Experimental results

Measurements on Li (Li 1s, metal, for Li) yield a core-level binding energy of 54.7 eV.